Measured properties

## H4P2O7(H2O)1.5
Measured results
melting point: 26 °C

## NaBO2 (R-3c, trigonal)
Measured results
melting point: 966 °C

## PuF6 (Pnma, triple point)
Measured results
melting point: 51.59 °C

## Li2Sn (incongruent)
Measured results
melting point: 502 °C

## Al (commercial purity 99.5%)
Measured results
melting point: 660 °C

## LiCl (cubic)
Measured results
melting point: 614 °C

## XeF5RuF6
Measured results
melting point: 152 °C

## CaSiO3 (monoclinic)
Measured results
melting point: 1540 °C

## Pt0.552Rh0.448
Measured results
melting point: 1930 °C

## CdSb (orthorhombic)
Measured results
melting point: 456 °C

## CdSnAs2
Measured results
melting point: 600 °C

## ZrO2 (approximate)
Measured results
melting point: 2690 °C

## Li4GeO4
Measured results
melting point: 1298 °C

## Mo2C (cph (L'_3))
Measured results
melting point: 2475 °C

## Mg3(PO4)2
Measured results
melting point: 1383 °C

## RbCl0.42I0.58 (solid solution, melting minimum)
Measured results
melting point: 560 °C

## SnCl2(H2O)2
Measured results
melting point: 40.5 °C

## BaCl2BaF2
Measured results
melting point: 1008 °C

## PbCrO4 (crocoite)
Measured results
melting point: 844 °C

## KF(H2O)4 (congruent, hydrate in the salt-water system, approximate)
Measured results
melting point: 18.5 °C

## KBO2
Measured results
melting point: 947 °C

## Tc
Measured results
melting point: 2173 °C

## FeZn7 (incongruent, peritectic)
Measured results
melting point: 662 °C

## SiO2
Measured results
melting point: 1725 °C

## U3Bi4 (incongruent, peritectic decomposition)
Measured results
melting point: 1150 °C

## Nd
Measured results
melting point: 1019 °C

## N3S3F3
Measured results
melting point: 74.2 °C

## LiNO3(H2O)3 (congruent, trihydrate)
Measured results
melting point: 29.88 °C

## P4O10 (hexagonal)
Measured results
melting point: 420 °C

## TeI4 (orthorhombic, in sealed tube, with some decomposition)
Measured results
melting point: 280 °C

## ZnS (hexagonal)
Measured results
melting point: 1850 °C

## CoAl4 (incongruent)
Measured results
melting point: 945 °C